Values from experiment

MgF2 by measurement -> cohesive energy 4.9 eV per atom
N (solid) by measurement -> cohesive energy 4.9 eV per atom
W by measurement -> cohesive energy 8.9 eV per atom
Pt (sublimation energy) by measurement -> cohesive energy 5.4 eV per atom
Ti (standard enthalpy of sublimation) by measurement -> cohesive energy 4.9 eV per atom
ZnTe (printed per chemical bond, four bonds per atom pair) by measurement -> cohesive energy 2.3 eV per atom
Sc2O3 by measurement -> cohesive energy 7.1 eV per atom
U by measurement -> cohesive energy 5.4 eV per atom
ZnS (F-43m, zincblende) by measurement -> cohesive energy 3.1 eV per atom
GaAs (F-43m, zincblende) by measurement -> cohesive energy 3.2 eV per atom
K (Im-3m, bcc, 298 K) by measurement -> cohesive energy 0.84 eV per atom
VF3 by measurement -> cohesive energy 5.1 eV per atom
Sn (Fd-3m, gray tin) by measurement -> cohesive energy 3.1 eV per atom
ZrI4 by measurement -> cohesive energy 3.1 eV per atom
GeF2 by measurement -> cohesive energy 4.2 eV per atom
I2 (enthalpy of atomization) by measurement -> cohesive energy 1.1 eV per atom
Ga by measurement -> cohesive energy 2.8 eV per atom
Mo by measurement -> cohesive energy 6.8 eV per atom
Ge (Fd-3m, diamond) by measurement -> cohesive energy 3.9 eV per atom
NbC (Fm-3m, NaCl type) by measurement -> cohesive energy 8.2 eV per atom
CuGaTe2 (heat of atomization) by measurement -> cohesive energy 3.2 eV per atom
As2O5 by measurement -> cohesive energy 4.3 eV per atom
Na (heat of sublimation) by measurement -> cohesive energy 1.1 eV per atom
Zn (hexagonal) by measurement -> cohesive energy 1.4 eV per atom
K2Se by measurement -> cohesive energy 2.7 eV per atom
Nd (standard sublimation enthalpy) by measurement -> cohesive energy 3.4 eV per atom
NaCl by measurement -> cohesive energy 3.3 eV per atom
W (heat of condensation) by measurement -> cohesive energy 8.8 eV per atom
Na2O (atomization enthalpy at 298 K, from measured heats, 298 K) by measurement -> cohesive energy 3 eV per atom
P by measurement -> cohesive energy 3.3 eV per atom
Cr2O3 (hexagonal, 0 K) by measurement -> cohesive energy 5.5 eV per atom
Na (sublimation energy) by measurement -> cohesive energy 1.1 eV per atom